Fe2TiO5 (powder, pseudobrookite, orthorhombic, against iron metal, 4c site, prepared at 800 °C for 20 h, for Fe, 298 K) by measurement -> isomer shift 0.38 mm/s
EuS (153Eu, relative to EuF3, for Eu) by measurement -> isomer shift 14 mm/s